Measurements on LiYbF4 (congruent) yield a melting point of 850 °C.

By experiment, one obtains for H2O2 (solid) a melting point of -0.9 °C.

Measurements on U (approximate value) yield a melting point of 1130 °C.

Measurements on TaSi2 (congruent) yield a melting point of 2040 °C.